According to lab measurements, HoBa2Cu3O7 (ceramic, orthorhombic YBa2Cu3O7 type, zero resistance, oxygen annealed, nominal oxygen content) has a superconducting temperature of 91 K. In the laboratory, Eu1.4Ba1.6Cu3O7.18 (tetragonal 1-2-3, zero resistance) shows a superconducting temperature of 13 K. In the laboratory, BaFe2(As0.6P0.4)2 (film, unpatterned film, nominal target composition, epitaxial on MgO) shows a superconducting temperature of 27 K. In the laboratory, Bi2Sr2CaCu2O8 (film, 2212, onset, broad transition, c-axis oriented polycrystalline film on Ag, annealed at 870 C in 20% O2) shows a superconducting temperature of 80 K. In the laboratory, Nb58Rh42 (amorphous) shows a superconducting temperature of 4.7 K. In the laboratory, SnMo6Se8 (Chevrel) shows a superconducting temperature of 6.8 K. According to lab measurements, V3Si has a superconducting temperature of 16.7 K. In the laboratory, Hf21Nb24Ta22Ti10Zr23 (Im-3m) shows a superconducting temperature of 5 K. According to lab measurements, Sr0.6K0.4Fe2As2 (I4/mmm, powder, ThCr2Si2 type, onset, precursor for Sn-added tapes, 20 Oe) has a superconducting temperature of 35.5 K. According to lab measurements, InPd has a superconducting temperature of 0.7 K. According to lab measurements, Pd (Fm-3m, film, fcc, thin film irradiated by alpha particles, not bulk) has a superconducting temperature of 3.2 K. According to lab measurements, Ti0.015V0.985 (β, homogenized near the melting point) has a superconducting temperature of 5.4 K. In the laboratory, Y2O2Bi (I4/mmm, polycrystal, ThCr2Si2 type, post-oxidized then vacuum annealed, broad transition) shows a superconducting temperature of 2 K. In the laboratory, Nb2Ti shows a superconducting temperature of 9.3 K. According to lab measurements, Bi2Sr2CaCu2O8 (Bi2212) has a superconducting temperature of 91 K. According to lab measurements, La1.85Sr0.15Cu0.975Ni0.025O4 (resistive midpoint, nominal oxygen content) has a superconducting temperature of 22.6 K. In the laboratory, LaPt3P (P4/nmm, antiperovskite-based tetragonal) shows a superconducting temperature of 1.5 K. According to lab measurements, Nb0.8Ta0.2 has a superconducting temperature of 7.51 K. In the laboratory, Nb35Ta35Hf10Ti10Zr10 (Im-3m, film, bcc, 600 nm thick) shows a superconducting temperature of 5.31 K. In the laboratory, TlCaBa2Cu2O7 (Tl-1122, tetragonal, average for as-grown crystals; nominal oxygen content, not determined) shows a superconducting temperature of 107 K. According to lab measurements, LaPt3Si has a superconducting temperature of 0.6 K. In the laboratory, V0.5Ti0.4Zr0.1 (polycrystal, bcc, as cast) shows a superconducting temperature of 5.5 K. In the laboratory, Ti0.6V0.4 shows a superconducting temperature of 7 K. In the laboratory, Y0.999Gd0.001Ba2Cu3O7.0 (powder, slowly cooled from 650 C) shows a superconducting temperature of 90 K.